Measured properties

Q: What unit cell has been measured for EuCo2Ga3 (superstructure to BaZn5 type)?
A: a = 10.126 Å, b = 7.691 Å, c = 5.191 Å.

Task: give the experimental result for Mo2B (I4/mcm, CuAl2 type).
Answer: unit cell a = 5.543 Å, c = 4.735 Å

Task: give the experimental result for Zr2Ga3 (Zr2Al3 type).
Answer: unit cell a = 5.497 Å, b = 9.444 Å, c = 13.755 Å

Task: give the experimental result for Cr2As (tetragonal).
Answer: unit cell a = 3.62 Å, c = 6.353 Å

Task: give the experimental result for Ti0.987W0.013 (P63/mmc, α′ martensite (hexagonal), metastable, quenched).
Answer: unit cell c = 4.716 Å

Q: What unit cell has been measured for SrWO4 (I41/a, scheelite)?
A: a = 5.417 Å, c = 11.951 Å.

Q: What unit cell has been measured for YbCr2S4 (hexagonal)?
A: c = 3.39 Å.

Task: give the experimental result for Li2Al2Si9O22 (high-temperature quartz type (β-eucryptite type) solid solution, hexagonal cell with doubled c axis).
Answer: unit cell a = 5.058 Å, c = 10.88 Å